Laboratory data

## K2O (298 K)
Experimental results
standard entropy: 102 J/(mol K)

## CrSi (298 K)
Experimental results
standard entropy: 44 J/(mol K)

## Cr (298 K)
Experimental results
standard entropy: 23 J/(mol K)

## Th2S3 (derived from emf measurements, 298 K)
Experimental results
standard entropy: 176 J/(mol K)

## Na2SO4 (Cmcm, III, 298.15 K)
Experimental results
standard entropy: 155 J/(mol K)

## CoI2 (298 K)
Experimental results
standard entropy: 153 J/(mol K)

## GeI4 (298 K)
Experimental results
standard entropy: 271 J/(mol K)

## Pd4S (tetragonal, 298 K)
Experimental results
standard entropy: 181 J/(mol K)

## KClO4 (orthorhombic)
Experimental results
standard entropy: 151 J/(mol K)

## Cs (bcc, 298 K)
Experimental results
standard entropy: 85 J/(mol K)

## CaS (298.15 K)
Experimental results
standard entropy: 56 J/(mol K)

## Cu2O (298 K)
Experimental results
standard entropy: 92 J/(mol K)

## Tl2O
Experimental results
standard entropy: 145 J/(mol K)

## S (monoclinic β, 298 K)
Experimental results
standard entropy: 33 J/(mol K)

## KBrO3 (R3m, trigonal, 298 K)
Experimental results
standard entropy: 149 J/(mol K)

## AgGaTe2 (298 K)
Experimental results
standard entropy: 187 J/(mol K)

## FeB (298 K)
Experimental results
standard entropy: 28 J/(mol K)

## CaO (lime, 298 K)
Experimental results
standard entropy: 38 J/(mol K)

## GeBi4Te7 (298 K)
Experimental results
standard entropy: 611 J/(mol K)

## HgBr (tetragonal, 298 K)
Experimental results
standard entropy: 109 J/(mol K)

## Ga2O3 (298 K)
Experimental results
standard entropy: 85 J/(mol K)

## AgCN
Experimental results
standard entropy: 107 J/(mol K)

## CaSO4 (β, 298 K)
Experimental results
standard entropy: 108 J/(mol K)

## HgS (β, cubic)
Experimental results
standard entropy: 88 J/(mol K)